Values from experiment

According to lab measurements, Al0.2Ga0.8As (acceptor, apparent thermal activation energy for hole emission, T^2-corrected, not corrected for capture cross section, for Fe) has a defect level above the valence band of 0.59 eV.